Experimental results

## Al (99.6% purity, 373 K)
Experimental results
resistivity: 3.8 μΩ cm

## Al (high-purity, 293.15 K)
Experimental results
resistivity: 2.6548 μΩ cm